Laboratory data

As measured, Rb (78 K) is found to have a density of 1.61 g/cm³.
As measured, MnO2 (tetragonal) is found to have a density of 5.03 g/cm³.
Pb(ClO4)2(H2O)3 (298 K) was studied experimentally, and its density equals 2.6 g/cm³.
Lu2Te3 (orthorhombic, 298 K) was studied experimentally, and its density equals 7.8 g/cm³.